Reported measurements

- GaN (P63mc, wurtzite): static permittivity (experimental) 11